Laboratory data

formula & method & standard entropy [J/(mol K)] \\
\hline
ZnO (zincite, 298 K) & experiment & 43.9 \\
TiO2 (rutile, 298.15 K) & experiment & 49.8 \\
CdTe (F-43m, zincblende) & experiment & 94 \\
NiSO4 (298 K) & experiment & 97.1 \\
LiOH(H2O) (monoclinic) & experiment & 71 \\
Ca (298 K) & experiment & 41.56 \\
AlI3 & experiment & 189.54 \\
AlN (298.15 K) & experiment & 20.17 \\
BaSO4 (298.15 K) & experiment & 132 \\
Nb (298 K) & experiment & 36.54 \\
Mn3C (orthorhombic, 298 K) & experiment & 99 \\
CrF2 (monoclinic, 298 K) & experiment & 85.8 \\
CaI2 (298 K) & experiment & 142 \\
NH4F (solid, 298 K) & experiment & 71.97 \\
Mg3Si4O10(OH)2 (talc, 298.15 K) & experiment & 260.83 \\
ZnSO4(H2O)6 (monoclinic, 298 K) & experiment & 363.6 \\
FeO (298.15 K) & experiment & 60.6 \\
CuSO4(H2O)3 & experiment & 221.33 \\
Fe3Se4 (γ, 298 K) & experiment & 279.8 \\
CaSiO3 (pseudowollastonite, 298 K) & experiment & 86.446 \\
Os (298.15 K) & experiment & 32.6 \\
Al3Ni (ε, 298 K) & experiment & 110.7 \\
MgSiO3 (clinoenstatite, 298.15 K) & experiment & 67.86 \\
CaF2 (298 K) & experiment & 68.6 \\
CuSbS2 (298 K) & experiment & 148 \\
Al2SiO5 (sillimanite, 298.15 K) & experiment & 96.11 \\
NaO2 (cubic, 298 K) & experiment & 116 \\
Na1.08K0.80Al1.88Si6.12O16(H2O)6 (phillipsite, 298 K) & experiment & 771.9 \\
Au(OH)3 (298 K) & experiment & 189 \\
BI3 & experiment & 200 \\
Na2CO3 (298 K) & experiment & 136 \\
Ag2SO4 (298 K) & experiment & 200.6 \\